[experimental] Gd (hexagonal): bulk modulus = 37.9 GPa
[experimental] MgAl2O4 (Fd-3m, spinel): bulk modulus = 194 GPa
[experimental] TlBr (Pm-3m, CsCl type, adiabatic, 700 K): bulk modulus = 15 GPa
[experimental] TiS2: bulk modulus = 45.9 GPa
[experimental] Fe2O3 (hematite): bulk modulus = 207 GPa
[experimental] Si (from single-crystal elastic constants): bulk modulus = 97.83 GPa
[experimental] Pr (α, dhcp): bulk modulus = 28.8 GPa
[experimental] MgCu2 (Fd-3m, Voigt average from measured stiffnesses): bulk modulus = 89.4 GPa
[experimental] Fe0.8Ni0.2 (ε (hcp), high-pressure phase, extrapolated to zero pressure): bulk modulus = 171.8 GPa
[experimental] MgO (isothermal, 300 K): bulk modulus = 161.6 GPa
[experimental] Mn2SiO4 (isothermal, 298 K): bulk modulus = 128 GPa
[experimental] Mg0.24Fe0.72O (Fm-3m, halite): bulk modulus = 151.3 GPa
[experimental] MgO: bulk modulus = 160.3 GPa
[experimental] Ge: bulk modulus = 77.86 GPa
[experimental] MgCO3 (R-3c, magnesite, 298 K): bulk modulus = 112.34 GPa
[experimental] NaBSi3O8 (P-1, reedmergnerite): bulk modulus = 69 GPa
[experimental] Ba6Yb2Al4O15 (ceramic, about 95% dense ceramic, 298 K): bulk modulus = 72 GPa
[experimental] CuGaS2 (I-42d, chalcopyrite): bulk modulus = 94 GPa
[experimental] Th (measurement temperature between 1 and 300 K): bulk modulus = 54.3 GPa
[experimental] Cu0.7Zn0.3 (70Cu-30Zn brass, 293 K): bulk modulus = 111.8 GPa
[experimental] MnO (powder, manganosite, isothermal): bulk modulus = 162 GPa
[experimental] RbI (298 K): bulk modulus = 10.8 GPa
[experimental] RbN3: bulk modulus = 24 GPa
[experimental] CaMgSi2O6 (pyroxene): bulk modulus = 107 GPa